Laboratory data

[experimental] NaCl (Fm-3m, halite): heat of fusion = 28.16 kJ/mol
[experimental] SiI4 (Pa-3): heat of fusion = 19.7 kJ/mol
[experimental] La (γ): heat of fusion = 6.196 kJ/mol
[experimental] NaCl: heat of fusion = 27.44 kJ/mol